Reported measurements

SnTe (Fm-3m, NaCl structure) by measurement -> density 6.51 g/cm³
BeO (hexagonal, theoretical density) by measurement -> density 3.01 g/cm³
Np (β, tetragonal, phase stable at 280-576 C) by measurement -> density 19.36 g/cm³
NaEr(SO4)2(H2O) by measurement -> density 3.66 g/cm³
Zn3(AsO4)2(H2O)8 (koettigite) by measurement -> density 3.3 g/cm³
CoI2 by measurement -> density 5.6 g/cm³
B2O3 (amorphous, glass, 291 to 298 K) by measurement -> density 1.844 g/cm³
Nb (Im-3m, polycrystal, bcc, as-deposited CVD at 1150 C, 298 K) by measurement -> density 8.56 g/cm³
FeS2 (Pnnm, marcasite, 300 K) by measurement -> density 4.8813 g/cm³
Np (β, tetragonal, 585 K) by measurement -> density 19.4 g/cm³
U2V2O11 (monoclinic) by measurement -> density 5.54 g/cm³
TiAl (P4/mmm, γ) by measurement -> density 3.84 g/cm³
Na4Al3Si3O12Cl (sodalite, printed as specific gravity) by measurement -> density 2.3 g/cm³
P2S5 (triclinic) by measurement -> density 2.08 g/cm³
ZrSiO4 (zircon, blue or white, non-metamict) by measurement -> density 4.69 g/cm³
WB (δ, tetragonal) by measurement -> density 16 g/cm³
SrCO3 (strontianite, from specific gravity) by measurement -> density 3.78 g/cm³
Mg (P63/mmc, hcp, 293 K) by measurement -> density 1.7 g/cm³
Zr (298 K) by measurement -> density 6.56 g/cm³
CoSO4(H2O)4 (P21/c, aplowite) by measurement -> density 2.33 g/cm³
Na3AlF6 (cubic, 833 K) by measurement -> density 2.77 g/cm³
ZrO2 (300 K) by measurement -> density 5.82 g/cm³
GaLaTe3 (hexagonal) by measurement -> density 6.41 g/cm³
Rh (Fm-3m, fcc, 298 K) by measurement -> density 12.4 g/cm³